Measured properties

compound	bond length (measured) [Å]
IrO2 (P42/mnm, rutile, 2 nearest O of split shell, for Ir-O)	1.969
La0.85Al0.15FeO3 (orthorhombic perovskite, Fe-O2 bond, for Fe-O)	1.9914
CrB2 (P6/mmm, AlB2 type, for Cr-B)	2.3
Li2Se (Fm-3m, anti-fluorite, for Li-Se)	2.6